Measured properties

composition, source, activation energy of diffusion [kJ/mol]
"Ag0.25Au0.75 (for Au, 990 to 1265 K)", experimental, 170